RbHgC8 (stage-two) | lab-measured | superconducting temperature 1.46 K
Bi2Sr2CaCu2O8 (sample-dependent) | lab-measured | superconducting temperature 82 K
BSr2Ca3Cu4O11 (B-1234) | lab-measured | superconducting temperature 110 K
RuEu1.5Ce0.5Sr2Cu2O10 (ceramic, oxygen content 10-delta, annealed under 54 atm oxygen) | lab-measured | superconducting temperature 45 K
Nb3Sn (β, sample with a = 5.2892 A) | lab-measured | superconducting temperature 17.1 K
Zr75Rh25 (amorphous, liquid-quenched metallic glass) | lab-measured | superconducting temperature 4.5 K
Cr2Re3 | lab-measured | superconducting temperature 2.5 K
Ti0.995Rh0.005 (α martensite, as-cast) | lab-measured | superconducting temperature 0.79 K
C (Fd-3m, diamond, heavily B-doped, 8.4e21 B per cm3) | lab-measured | superconducting temperature 11.4 K
PrFeAsO0.89F0.11 | lab-measured | superconducting temperature 52 K
YBa2Cu3O7 (oxygen-deficient, O7-delta) | lab-measured | superconducting temperature 90 K
KTl1.5C4 | lab-measured | superconducting temperature 2.7 K
Er0.4Ho0.6Rh4B4 (upper transition of re-entrant superconductor) | lab-measured | superconducting temperature 7.2 K
Tl1.6Ba2Ca2.4Cu3O10 (polycrystal) | lab-measured | superconducting temperature 128 K
YbMo6Se8 (Chevrel phase, upper end of transition width, zero pressure) | lab-measured | superconducting temperature 5.8 K
Hg0.8Tl0.2Ba2Ca2Cu3O8 | lab-measured | superconducting temperature 138 K
YBa2Cu3O7 (powder, approximate; oxygen-deficient (7-δ), exact oxygen content unknown) | lab-measured | superconducting temperature 90 K
Tl2Ca2Ba2Cu3O10 (zero resistance) | lab-measured | superconducting temperature 125 K
YBa2Cu3O7 (film, thick film) | lab-measured | superconducting temperature 93 K
Ti0.61Zr0.18Nb0.21 (cast, deformed, annealed 0.5 h at 900 C, deformed again) | lab-measured | superconducting temperature 6.7 K
Tl2Ba2CaCu2O8 (Tl-2212, nominal formula) | lab-measured | superconducting temperature 105 K
Rh3Y7 (P63mc, Fe3Th7 type) | lab-measured | superconducting temperature 0.32 K
ErRh4B4 (tetragonal, zero field, reentrant) | lab-measured | superconducting temperature 8.7 K
La1.90Sr0.10CuO4 (ceramic, midpoint) | lab-measured | superconducting temperature 26 K